SnBi2S4 is a semiconductor. Its band gap is 0.54 eV. BaGa2SnSe6 is known to have a band gap of 1.95 eV.